Measured properties

UN (Fm-3m, NaCl type, 298 K) | experimental | thermal conductivity 13.6 W/(m K)
Cu (solid) | experimental | thermal conductivity 380 W/(m K)